composition & method & density [g/cm³] \\
\hline
Ag (fc cubic, 293 K) & experiment & 10.5 \\
AlN (ceramic, commercial substrate) & experiment & 3.3 \\
PbCu2(SeO3)3 (triclinic, X-ray density) & experiment & 5.61 \\
MgAlBO4 (sinhalite, specific gravity, natural crystal containing some iron) & experiment & 3.48 \\
NaAlSi3O8 & experiment & 2.61 \\
Mg2SiO4 (forsterite, theoretical density) & experiment & 3.22 \\
H2O2 (solid, 273 K) & experiment & 1.6436 \\
NaAl(SO4)2(H2O)11 (mendozite, artificial, water content about 11 H2O) & experiment & 1.765 \\
MgCO3 & experiment & 3.03 \\
Rb2Ga4(HPO4)(PO4)4(H2O)0.5 (monoclinic, calculated from X-ray cell) & experiment & 3.455 \\
PuRu2 (Fd-3m, Cu2Mg type, from X-ray cell) & experiment & 14.06 \\
Bi (polycrystal, cast specimen) & experiment & 9.84 \\
K3GeS3(OH)(H2O) (triclinic, calculated from X-ray cell, 203 K) & experiment & 2.306 \\
Ag2S (argentite/acanthite) & experiment & 7.3 \\
Mn2GeO4 (Pnma, α, olivine type) & experiment & 4.79 \\
Ge0.4Sn0.6Se4 (amorphous, 293 K) & experiment & 4.545 \\